Experimental results

When Nb0.2Ti0.8 is measured, the superconducting temperature is 7.5 K.
Researchers measured Mo2B and found that its superconducting temperature is 4.7 K.